- NaCl (Fm-3m, rock salt): elastic constant C12 (experimental) 13 GPa
- Ca3Al2Si3O12 (grossular garnet, 1350 K): elastic constant C12 (experimental) 89 GPa
- Ga (α-Ga): elastic constant C12 (experimental) 37 GPa
- CdS (P63mc, hexagonal, 298 K): elastic constant C12 (experimental) 53 GPa
- Be (hexagonal, 225 K): elastic constant C12 (experimental) 27 GPa
- Sn (I41/amd, β (body-centered tetragonal)): elastic constant C12 (experimental) 60 GPa
- Ba (Im-3m, W type (bcc)): elastic constant C12 (experimental) 8 GPa
- FeCr2O4 (chromite, spinel, 298 K): elastic constant C12 (experimental) 144 GPa
- Au (296.5 K): elastic constant C12 (experimental) 163 GPa
- Mg0.76Fe0.24O (ferropericlase): elastic constant C12 (experimental) 114 GPa
- Mg0.8Fe0.2SiO3 (orthorhombic pyroxene, 298 K): elastic constant C12 (experimental) 79 GPa
- Sn (tetragonal, adiabatic, 288 K): elastic constant C12 (experimental) 62 GPa
- Ni (fcc): elastic constant C12 (experimental) 147 GPa
- GeO2 (P42/mnm, rutile structure, 298 K): elastic constant C12 (experimental) 188 GPa
- Cu (300 K): elastic constant C12 (experimental) 118 GPa
- Ho: elastic constant C12 (experimental) 26 GPa
- NaCl (Fm-3m, rock-salt, 298 K): elastic constant C12 (experimental) 12 GPa
- Re (hexagonal, 298 K): elastic constant C12 (experimental) 275 GPa
- V3Ge (Pm-3n, A15, 298 K): elastic constant C12 (experimental) 108 GPa
- Si (adiabatic, 298 K): elastic constant C12 (experimental) 64 GPa
- Mg2Ge: elastic constant C12 (experimental) 23 GPa
- Cu (10 K): elastic constant C12 (experimental) 125 GPa
- KCl (sylvite, 298 K): elastic constant C12 (experimental) 6.9 GPa
- Zr: elastic constant C12 (experimental) 67 GPa